Reported measurements

CeFe4Sb12 (Im-3, filled skutterudite, for Ce-Sb) | measured | bond length 3.4 Å
Gd (for Gd-Gd, 298 K) | measured | bond length 3.6 Å